Task: give the experimental result for Au (conductivity, 293 K).
Answer: resistivity 2.27 μΩ cm